Measured properties

composition & method & piezoelectric coefficient d23 [pC/N] \\
\hline
BiB3O6 (α, 298 K) & experiment & 2.5 \\